Task: give the experimental result for Ba6NiMn4O15 (modulated composite structure with two c repeats).
Answer: unit cell a = 10.044 Å

Task: give the experimental result for Na3YSi6O15 (Ibmm setting).
Answer: unit cell a = 10.468 Å, b = 15.246 Å, c = 8.385 Å

Q: What unit cell has been measured for TbSF (P4/nmm, powder, PbFCl type)?
A: a = 3.81 Å, c = 6.84 Å.

Q: What unit cell has been measured for H2MoO4(H2O)?
A: a = 7.34 Å, b = 6.91 Å, c = 3.77 Å.

Task: give the experimental result for Ca3Si2O7 (kilchoanite, approximate value, body-centred cell).
Answer: unit cell c = 22 Å

Task: give the experimental result for GeBi2Te4 (trigonal).
Answer: unit cell c = 41.27 Å

Q: What unit cell has been measured for SnP3?
A: a = 7.366 Å.

Task: give the experimental result for ZrO2 (monoclinic, 1287 K).
Answer: unit cell a = 5.193 Å, b = 5.212 Å, c = 5.386 Å